Reported measurements

By experiment, one obtains for CuY3GeS7 (hexagonal, approximate) a band gap of 2.12 eV.
Measurements on Bi2Te3 (ARPES) yield a band gap of 0.17 eV.
By experiment, one obtains for CeOs4As12 (filled skutterudite, electrical resistivity) a band gap of 0.01 eV.
Measurements on GaSb (zincblende, direct, 0 K) yield a band gap of 0.81 eV.
Measurements on PbTe (12 K) yield a band gap of 0.18 eV.
Measurements on InAs (cubic, direct) yield a band gap of 0.35 eV.
Measurements on AgBr (indirect) yield a band gap of 2.7 eV.
By experiment, one obtains for GaN (hexagonal, direct, 300 K) a band gap of 3.44 eV.
Measurements on SrLiAl3N4 (P-1) yield a band gap of 4.7 eV.
Measurements on CsCdSmSe3 ((001) face) yield a band gap of 2.45 eV.
By experiment, one obtains for Hg0.584Cd0.416Te (infrared absorption, 300 K) a band gap of 0.47 eV.
Measurements on SiC (P63mc, 6H, indirect, 300 K) yield a band gap of 3.05 eV.
Measurements on AlN (300 K) yield a band gap of 6.14 eV.
By experiment, one obtains for SiC (hexagonal, indirect) a band gap of 2.99 eV.
By experiment, one obtains for Ga0.51In0.49P (direct, lattice matched to GaAs) a band gap of 1.9 eV.
Measurements on CuI (film, thermally evaporated) yield a band gap of 3.0 eV.
Measurements on Si (0 K) yield a band gap of 1.1 eV.
Measurements on ZnS2 (Pa-3, pyrite) yield a band gap of 2.5 eV.
Measurements on HfS2 (C6, indirect) yield a band gap of 1.96 eV.
By experiment, one obtains for Cu2O (cuprite) a band gap of 1.9 eV.
Measurements on PbS (liquid-helium temperature where available) yield a band gap of 0.29 eV.
Measurements on ZnSe (0 K) yield a band gap of 2.6 eV.
Measurements on Tl3SbS3 yield a band gap of 1.8 eV.
By experiment, one obtains for CuSbS2 (chalcostibite) a band gap of 1.5 eV.